Measured properties

[measured] CaAl2O4 (krotite): density = 2.94 g/cm³